Q: What Néel temperature has been measured for V2O3 (monoclinic)?
A: 168 K.

Q: What Néel temperature has been measured for TbMo6S8 (Chevrel phase)?
A: 1 K.

Task: give the experimental result for CeAs.
Answer: Néel temperature 7.8 K

Task: give the experimental result for Gd0.39Dy0.61.
Answer: Néel temperature 217 K

Q: What Néel temperature has been measured for CsMnF3?
A: 54 K.

Q: What Néel temperature has been measured for CrSBr (bulk)?
A: 132 K.

Task: give the experimental result for Fe (Fm-3m, γ, fcc, large coherent precipitates in copper, may contain Cu impurity).
Answer: Néel temperature 67 K

Task: give the experimental result for Ho (P63/mmc, hcp).
Answer: Néel temperature 130 K

Q: What Néel temperature has been measured for NdMn1.4Cr0.6Si2 (Mn sublattice ordering)?
A: 200 K.

Task: give the experimental result for CrSb (P63/mmc, NiAs type).
Answer: Néel temperature 718 K

Q: What Néel temperature has been measured for LaCrO3?
A: 300 K.

Q: What Néel temperature has been measured for NiS (P63/mmc, NiAs type, approximate, sample dependent, coincides with insulator-metal transition)?
A: 240 K.

Task: give the experimental result for Rb2FeCl5(H2O) (powder).
Answer: Néel temperature 10 K

Task: give the experimental result for Sr3Fe2O7.
Answer: Néel temperature 115 K

Q: What Néel temperature has been measured for Cs2FeF5?
A: 5 K.

Q: What Néel temperature has been measured for ErNi2B2C?
A: 6.1 K.

Task: give the experimental result for MnSi (P213, film, B20, helimagnetic ordering, epitaxial thin film).
Answer: Néel temperature 45 K

Q: What Néel temperature has been measured for UC0.10N0.90 (Fm-3m, NaCl type)?
A: 32 K.

Task: give the experimental result for UN1.55.
Answer: Néel temperature 94 K

Task: give the experimental result for FeF2 (P42/mnm, rutile).
Answer: Néel temperature 78 K

Q: What Néel temperature has been measured for Fe1.18Rh0.82O3?
A: 575 K.

Q: What Néel temperature has been measured for EuFe0.5V0.5O3 (G-type)?
A: 304 K.

Q: What Néel temperature has been measured for Cu(NH3)4(NO3)2 (3D interchain ordering of antiferromagnetic chains)?
A: 0.15 K.

Task: give the experimental result for Tb0.4Y0.6Ni2B2C.
Answer: Néel temperature 6 K

Q: What Néel temperature has been measured for MnCl2(H2O)4 (P21/c, monoclinic)?
A: 1.6 K.

Q: What Néel temperature has been measured for UAs2 (P4/nmm, Cu2Sb type)?
A: 272 K.

Task: give the experimental result for NiO (Fm-3m, NaCl-type, approximate).
Answer: Néel temperature 522 K

Q: What Néel temperature has been measured for URu2Si2 (coincides with hidden-order transition)?
A: 18 K.

Q: What Néel temperature has been measured for FeTe (slightly off-stoichiometric, coincident structural transition)?
A: 67 K.